| Compound | Bandgap (eV) |
|---|---|
| TeI (α) | 1.32 |
| NdTe₂ | 0.48 |